Measured properties

By experiment, one obtains for ZnI2 (298 K) a density of 4.74 g/cm³. By experiment, one obtains for OsO2 (orange-brown crystalline form, 294.55 K) a density of 11.37 g/cm³. By experiment, one obtains for Mg(AsO3OH)(H2O)7 (C2/c, rösslerite, measured specific gravity, synthetic) a density of 1.943 g/cm³. By experiment, one obtains for CaF2 (fluorite, specific gravity) a density of 3.2 g/cm³.